Reported measurements

compound	melting point (measured) [K]
Nb2Be17 (hexagonal, melting or decomposition, not distinguished)	2020